Laboratory data

Experiments find that AlAs (F-43m, at 570 nm, zinc blende, close to bandgap wavelength) has a refractive index of 3.2. Experiment gives Mg3BeAl8O16 (at 589 nm, taaffeite, natural gemstone 2, in the basal plane) a refractive index of 1.7208. Experiment gives CoAl2O4 (blue light, 298 K) a refractive index of 1.74. Experiments find that Fe3(PO4)2(H2O)8 (at 589 nm, vivianite, fresh, unoxidised, middle principal value) has a refractive index of 1.6024. Experiment gives Si3N4 (amorphous, film, antireflection coating) a refractive index of 2. Experiments find that CdS (at 589.3 nm, in the basal plane, 293 K) has a refractive index of 2.506. Experiment gives Na3(NO3)(SO4)(H2O) (P21/m, at 589 nm, darapskite, middle principal value) a refractive index of 1.479. Experiment gives BaB2O4 (at 532 nm, β, along c) a refractive index of 1.556. Experiment gives BaB2O4 (β) a refractive index of 1.66. Experiments find that ZnO (at 750 nm, hexagonal, along c) has a refractive index of 1.9821. Experiments find that ScF3 (at 589 nm, only one index listed) has a refractive index of 1.401. Experiment gives Pb2OSO4 (at 589 nm, greatest principal value) a refractive index of 2.036. Experiment gives SiO2 (amorphous, at 100 nm, fused silica) a refractive index of 1.49. Experiments find that NaAlSi3O8 (at 589 nm, high albite, middle principal value) has a refractive index of 1.532. Experiments find that SiO2 (at 589 nm, low-temperature cristobalite (tetragonal), in the basal plane) has a refractive index of 1.487. Experiments find that HNH2SO3 (at 589 nm, greatest principal value) has a refractive index of 1.568.